Mo3Ga (Pm-3n, A15) | experimental | superconducting temperature 0.8 K
C8KHg (stage 2 graphite intercalation compound) | experimental | superconducting temperature 1.9 K
PbMo6S8 (Chevrel, approximate) | experimental | superconducting temperature 14 K
La1.85Sr0.15Cu0.95Ni0.05O4 (resistive midpoint, nominal oxygen content) | experimental | superconducting temperature 4.2 K
Cr0.72Os0.28 (Pm-3n, A15) | experimental | superconducting temperature 4 K
Nb3Te4 (hP14) | experimental | superconducting temperature 1.8 K
La0.1Ce0.3Pr0.3Nd0.2Sm0.1OBiS2 (LaOBiS2 type) | experimental | superconducting temperature 4.3 K
PbMo6S8 (film, sputtered film, annealed) | experimental | superconducting temperature 14 K
MoN0.45 (film, cubic, onset, on fused silica, grown at 120 mTorr) | experimental | superconducting temperature 4.8 K
HfV2 | experimental | superconducting temperature 9.6 K
YBa2(Cu0.983Fe0.017)3O7 (approximate; orthorhombic, oxygen content 7-delta) | experimental | superconducting temperature 75 K
YBa2(Cu0.98Zn0.02)3O7 (transition midpoint) | experimental | superconducting temperature 67 K
Th0.99925U0.00075 | experimental | superconducting temperature 0.79 K
PuRhGa5 | experimental | superconducting temperature 8.5 K
Nb3Si (Pm-3n, A15) | experimental | superconducting temperature 6.9 K
TaNb2HfZrTi (film, bcc, pulsed laser deposited at 520 C on Al2O3) | experimental | superconducting temperature 7.3 K